Values from experiment

GaAs (ZnS type, for Ga-As) | experimental | bond length 2.448 Å